{"formula": "Au0.49Zn0.51 (β', for Zn, 701 to 923 K)", "source": "measured", "diffusion prefactor D0 [cm²/s]": 0.047}
{"formula": "Zn (hcp, for Zn)", "source": "measured", "diffusion prefactor D0 [cm²/s]": 0.13}
{"formula": "K (bcc, for K)", "source": "measured", "diffusion prefactor D0 [cm²/s]": 0.16}
{"formula": "RbCl (for Rb, 873 to 1033 K)", "source": "measured", "diffusion prefactor D0 [cm²/s]": 33}
{"formula": "W (bcc, for W)", "source": "measured", "diffusion prefactor D0 [cm²/s]": 5}
{"formula": "SiO2 (amorphous, fused silica, Herasil silica glass, homogeneous, under gamma irradiation, two temperatures only, for Na, 1473 to 1573 K)", "source": "measured", "diffusion prefactor D0 [cm²/s]": 0.072}
{"formula": "Th (β, 50-400 ppm N, for N, 1723 to 1988 K)", "source": "measured", "diffusion prefactor D0 [cm²/s]": 0.0032}
{"formula": "U (polycrystal, β, for Co, 965 to 1036 K)", "source": "measured", "diffusion prefactor D0 [cm²/s]": 0.015}